Reported measurements

[measured] SrO (cubic, 293 K): thermal conductivity = 5 W/(m K)
[measured] KGd(WO4)2 (Yb-doped, along b, 373 K): thermal conductivity = 3.8 W/(m K)
[measured] MgAl2O4 (Fd-3m, ceramic, spinel, 7.7% porosity, 1200 K): thermal conductivity = 5.3 W/(m K)
[measured] S (orthorhombic, 293 K): thermal conductivity = 0.28 W/(m K)